Measured properties

Pd (carefully out-gassed surface) by measurement -> work function 4.96 eV
Au by measurement -> work function 5.37 eV
LaB6 ((310) face) by measurement -> work function 2.5 eV
Na (bcc) by measurement -> work function 2.75 eV
Ba (thermionic) by measurement -> work function 2.52 eV
Gd2O3 (apparent, from Richardson plot) by measurement -> work function 2.58 eV
Ce by measurement -> work function 2.88 eV
In by measurement -> work function 4.08 eV